Laboratory data

When Na6Si2Se7 (monoclinic) is measured, the unit cell is a = 9.39 Å, b = 10.805 Å, c = 15.794 Å.
Researchers measured Ca10(PO4)6S (P-3, apatite) and found that its unit cell is a = 9.462 Å.
When NbFe2 (P63/mmc, C14) is measured, the unit cell is a = 4.83 Å, c = 7.89 Å.
Researchers measured GaAs (300 K) and found that its unit cell is a = 5.653 Å.
Researchers measured TiN (film, from (200) reflection, sputtered at -100 V bias, strained film) and found that its unit cell is a = 4.27 Å.
Researchers measured ScP (Fm-3m, NaCl type) and found that its unit cell is a = 5.312 Å.
Researchers measured YO(OH) (monoclinic) and found that its unit cell is a = 5.92 Å, b = 3.63 Å, c = 4.29 Å.
When FeSr2YCu2O6 (orthorhombic, O6+delta) is measured, the unit cell is a = 5.409 Å, b = 5.458 Å, c = 22.92 Å.
Researchers measured Tl1.83Ba2CuO6 (I4/mmm, tetragonal Tl-2201, oxygen content 6+delta; further annealed 500 C/2 h in argon) and found that its unit cell is a = 3.855 Å, c = 23.03 Å.
Researchers measured BaGeOS2 (orthorhombic) and found that its unit cell is c = 12.045 Å.
Researchers measured Na4Ca8Al20Si20O80(H2O)24 (thomsonite) and found that its unit cell is a = 13 Å, b = 13 Å, c = 13.2 Å.
When Nd (P63/mmc, dhcp, 298 K) is measured, the unit cell is a = 3.656 Å, c = 11.798 Å.
When TmNiO3 (orthorhombic) is measured, the unit cell is a = 5.149 Å, b = 5.495 Å, c = 7.375 Å.
Researchers measured ZrSe2 (P-3m1, C6, Zr-rich Zr1+xSe2, x 0.05 to 0.08) and found that its unit cell is a = 3.76 Å, c = 6.15 Å.
When Cu2Se (orthorhombic, phase coexisting with AgCuSe in Ag0.4Cu1.6Se crystal, 293 K) is measured, the unit cell is a = 4.137 Å, b = 7.022 Å, c = 20.39 Å.
Researchers measured NaGa6Sb7Te8Cl24 (triclinic, 100 K) and found that its unit cell is a = 12.182 Å, b = 12.767 Å, c = 18.307 Å.
Researchers measured SmMnO3 (orthorhombic perovskite, quenched from 1400 C in air) and found that its unit cell is a = 5.358 Å, b = 5.825 Å, c = 7.483 Å.
Researchers measured MnGd3AlS7 (P63) and found that its unit cell is a = 9.715 Å, c = 6.12 Å.
Researchers measured Co (α, hcp, 298 K) and found that its unit cell is a = 2.502 Å, c = 4.061 Å.
When Nb3.7Fe2.3N (η, Fe-rich limit of Nb(4-x)Fe(2+x)N) is measured, the unit cell is a = 11.31 Å.
When Fe (Im-3m, polycrystal, α, minor phase in melt-spun, nitrided NdFe11Ti alloy) is measured, the unit cell is a = 2.87 Å.
When PrNi4B (P6/mmm, 298 K) is measured, the unit cell is a = 5.063 Å.
Researchers measured Hf5Si3 (P63/mcm, Mn5Si3 type) and found that its unit cell is a = 7.89 Å, c = 5.558 Å.
Researchers measured AlVO4(H2O)3 (steigerite) and found that its unit cell is a = 11.84 Å, b = 25 Å, c = 11.04 Å.
When HfO2 (P42/nmc, tetragonal, pseudo-cubic fluorite-type cell) is measured, the unit cell is a = 5.15 Å, c = 5.29 Å.
Researchers measured CeCo12B6 (R-3m, SrNi12B6 type, 298 K) and found that its unit cell is a = 9.479 Å.
Researchers measured CaCu(OH)AsO4 (conichalcite, axis setting with c longest) and found that its unit cell is a = 7.4 Å, b = 5.842 Å, c = 9.21 Å.
Researchers measured Cu3BiS3 (intermediate wittichenite, modulated structure, 415 K) and found that its unit cell is a = 7.66 Å, b = 10.45 Å, c = 6.72 Å.
Researchers measured Mg3Si4O10(OH)2 (talc) and found that its unit cell is a = 5.293 Å.
Researchers measured Gd3Al5O12 (Ia-3d, garnet) and found that its unit cell is a = 12.133 Å.
When V2C (α, orthorhombic) is measured, the unit cell is c = 5.037 Å.
When LaTa7O19 (P-6c2) is measured, the unit cell is a = 6.236 Å, c = 19.995 Å.